Reported measurements

By experiment, one obtains for Zn (for Ag, in the basal plane, 544 to 686 K) an activation energy of diffusion of 27.6 kcal/mol.
By experiment, one obtains for H2O (ice, 3H tracer, for H) an activation energy of diffusion of 15.7 kcal/mol.
Measurements on Cr0.0913Fe0.9087 (polycrystal, α, paramagnetic, for Fe, 1050 to 1098 K) yield an activation energy of diffusion of 52.4 kcal/mol.
Measurements on Ti (polycrystal, β, higher-energy term of two, for Mo, 1173 to 1873 K) yield an activation energy of diffusion of 73 kcal/mol.
Measurements on C (graphite, volume diffusion, for C) yield an activation energy of diffusion of 170 kcal/mol.
Measurements on Ti0.85Fe0.15 (for Fe, 1123 to 1373 K) yield an activation energy of diffusion of 58.1 kcal/mol.
By experiment, one obtains for Co0.896Fe0.104 (polycrystal, fcc, ferromagnetic, for Co, 1073 to 1283 K) an activation energy of diffusion of 60 kcal/mol.
Measurements on Fe (polycrystal, δ, for Co, 1701 to 1794 K) yield an activation energy of diffusion of 61.4 kcal/mol.